[measured] Ni3Ti (298 K): heat capacity = 94 J/(mol K)
[measured] ZnTe (cubic, 300 K): heat capacity = 51 J/(mol K)
[measured] ZrO2 (298.15 K): heat capacity = 56 J/(mol K)
[measured] Cd (298 K): heat capacity = 26 J/(mol K)
[measured] Ca3Ti2O7 (300 K): heat capacity = 240 J/(mol K)
[measured] MoO3 (298 K): heat capacity = 75 J/(mol K)
[measured] Al (mean over 0 to 100 C, 273 to 373 K): heat capacity = 24 J/(mol K)
[measured] S (β, monoclinic): heat capacity = 24 J/(mol K)
[measured] Os (mean over temperature range, 292 to 371 K): heat capacity = 25 J/(mol K)
[measured] Si (mean over 0 to 100 C, 273 to 373 K): heat capacity = 21 J/(mol K)
[measured] Pd (mean over 0 to 100 °C, 273 to 373 K): heat capacity = 26 J/(mol K)
[measured] InP: heat capacity = 45 J/(mol K)
[measured] Sc (hexagonal close packed, 298 K): heat capacity = 26 J/(mol K)
[measured] KHS (298 K): heat capacity = 75 J/(mol K)
[measured] Pb (298 K): heat capacity = 28 J/(mol K)
[measured] CrB2 (P6/mmm, AlB2 type): heat capacity = 52 J/(mol K)
[measured] AuPb2 (298 K): heat capacity = 84 J/(mol K)
[measured] Cr (298 K): heat capacity = 24 J/(mol K)
[measured] Sn (Regnault 1840s value): heat capacity = 28 J/(mol K)
[measured] NaCl (293 K): heat capacity = 51 J/(mol K)
[measured] Mg3N2 (Ia-3, 298 K): heat capacity = 105 J/(mol K)
[measured] U (orthorhombic, 298 K): heat capacity = 28 J/(mol K)
[measured] KClO3 (273 K): heat capacity = 98 J/(mol K)
[measured] Al (99.5% purity, 293 K): heat capacity = 25 J/(mol K)